In the laboratory, La2C3 (I-43d, Pu2C3 type, approximate, depends on carbon content) shows a superconducting temperature of 11 K.

According to lab measurements, NbSn2 has a superconducting temperature of 2.6 K.